- GaP (at 207 nm, 300 K): refractive index (measured) 1.7
- Si (film, typical average for coatings): refractive index (measured) 3.5
- PbSO3 (at 589 nm, scotlandite, greatest principal value): refractive index (measured) 2.1
- MgSO4(H2O)7 (P212121, at 431 nm, epsomite, greatest principal value): refractive index (measured) 1.5